As measured, Os2Si3 (Pbcn, orthorhombic Ru2Si3 type, direct, 300 K) is found to have a band gap of 2.3 eV.